Experimental results

Si (ion-implanted electrically active Na, p-type Si, for Na, 923 to 1173 K) was studied experimentally, and its diffusion prefactor D0 equals 0.0147 cm²/s.
As measured, SiO2 (amorphous, for B) is found to have a diffusion prefactor D0 of 0.18 cm²/s.
As measured, AgCl (in 1 torr Cl2, for Au, 533 to 713 K) is found to have a diffusion prefactor D0 of 0.005 cm²/s.
As measured, U0.902Zr0.098 (for U, 1073 to 1313 K) is found to have a diffusion prefactor D0 of 0.000126 cm²/s.
Al2O3 (ceramic, Alsint ceramic, for H, 1273 to 1673 K) was studied experimentally, and its diffusion prefactor D0 equals 0.00097 cm²/s.
As measured, Si (for B, 1173 to 1473 K) is found to have a diffusion prefactor D0 of 0.76 cm²/s.
Cu (for Ni) was studied experimentally, and its diffusion prefactor D0 equals 2.3 cm²/s.
Ta (for C) was studied experimentally, and its diffusion prefactor D0 equals 0.0257 cm²/s.
As measured, Ni (fcc, dilute limit, middle of three temperature ranges, for H) is found to have a diffusion prefactor D0 of 0.0067 cm²/s.
As measured, Ge (interstitial diffusion, for Cu) is found to have a diffusion prefactor D0 of 0.004 cm²/s.
Si (neutral-vacancy component of diffusivity, for Al) was studied experimentally, and its diffusion prefactor D0 equals 1.385 cm²/s.
Zr (β, for O, 1323 to 2073 K) was studied experimentally, and its diffusion prefactor D0 equals 0.98 cm²/s.
As measured, Ni56.6Al43.4 (Pm-3m, B2, for Ni, 1050 to 1500 K) is found to have a diffusion prefactor D0 of 0.01 cm²/s.
As measured, Hf (polycrystal, β, host contains 3 wt% Zr, for C, 2073 to 2373 K) is found to have a diffusion prefactor D0 of 0.8 cm²/s.
Pr (polycrystal, β, for Ag) was studied experimentally, and its diffusion prefactor D0 equals 0.032 cm²/s.
Zn (for In, along c, 444 to 668 K) was studied experimentally, and its diffusion prefactor D0 equals 0.062 cm²/s.
Cu (dilute, for Au) was studied experimentally, and its diffusion prefactor D0 equals 0.54 cm²/s.
Fe80B20 (amorphous, for P) was studied experimentally, and its diffusion prefactor D0 equals 1 cm²/s.
As measured, Si (interstitial diffuser, for S, 1323 to 1643 K) is found to have a diffusion prefactor D0 of 0.92 cm²/s.
As measured, Ti (Im-3m, β, for Cr, 1173 to 1523 K) is found to have a diffusion prefactor D0 of 0.005 cm²/s.
As measured, Ni (fcc, self-diffusion, for Ni) is found to have a diffusion prefactor D0 of 0.92 cm²/s.
As measured, Si (for Se, 1273 to 1523 K) is found to have a diffusion prefactor D0 of 0.11 cm²/s.
LiNbO3 (MgO source, for Mg) was studied experimentally, and its diffusion prefactor D0 equals 1.7e-06 cm²/s.
As measured, Mo (for Mo, 1873 to 2473 K) is found to have a diffusion prefactor D0 of 0.38 cm²/s.